[measured] Ag (given as specific gravity): density = 11 g/cm³
[measured] Cu2HgGeS4 (tetragonal, low-temperature modification): density = 5.5 g/cm³
[measured] Ca2B6O11(H2O)5 (P21/c, colemanite): density = 2.4 g/cm³
[measured] FeCr2S4 (daubréelite): density = 3.9 g/cm³
[measured] CsBr (cubic): density = 4.5 g/cm³
[measured] PuAs (Fm-3m, NaCl type): density = 10 g/cm³
[measured] Se (γ): density = 4.8 g/cm³
[measured] K (288 to 293 K): density = 0.87 g/cm³
[measured] Si3N4 (β, whisker): density = 3.2 g/cm³
[measured] MnSO4(H2O) (C2/c, szmikite, X-ray density from cell): density = 2.9 g/cm³
[measured] Sr2Be3O5 (orthorhombic, directly measured density): density = 3.8 g/cm³
[measured] U: density = 19 g/cm³